In the laboratory, Fe (α, 293 K) shows a Young's modulus of 211 GPa.
According to lab measurements, Mo2C (293 K) has a Young's modulus of 533 GPa.
In the laboratory, Al2TiO5 (ceramic) shows a Young's modulus of 17 GPa.
In the laboratory, W (derived from tabulated single-crystal compliances, along [111]) shows a Young's modulus of 389 GPa.
In the laboratory, P2O5 (amorphous, 293 K) shows a Young's modulus of 31 GPa.
According to lab measurements, MoS2 (monolayer) has a Young's modulus of 270 GPa.
In the laboratory, Au (fcc, along [100], 298 K) shows a Young's modulus of 43 GPa.
In the laboratory, TiB2 (ceramic, approximate, about 99% dense, 298 K) shows a Young's modulus of 530 GPa.
In the laboratory, TiAl (P4/mmm, polycrystal, L1_0 (gamma), single-phase, composition off-stoichiometric, as extruded, 873 K) shows a Young's modulus of 152 GPa.
According to lab measurements, H2O (P63/mmc, Ih, near the melting point, along c) has a Young's modulus of 12 GPa.
In the laboratory, Ca3Co4O9 shows a Young's modulus of 84 GPa.
According to lab measurements, Be has a Young's modulus of 318 GPa.
According to lab measurements, SiO2 (amorphous, drawn silica glass fiber) has a Young's modulus of 74 GPa.
In the laboratory, Au (film, electrodeposit from sulfite bath with hardening additive, 298 K) shows a Young's modulus of 79 GPa.
According to lab measurements, Mg (bulk reference value, conventional grain size) has a Young's modulus of 41 GPa.
According to lab measurements, Al2O3 (listed as reinforcing material) has a Young's modulus of 400 GPa.